Measured properties

composition & method & density [g/cm³] \\
\hline
Na2HPO4(H2O)12 (288 to 298 K) & experiment & 1.52 \\
InP (F-43m, zincblende) & experiment & 4.78 \\
Cu2HgSiS4 (orthorhombic) & experiment & 5.2271 \\
PbS (Fm-3m, galena, specific gravity of natural mineral) & experiment & 7.5 \\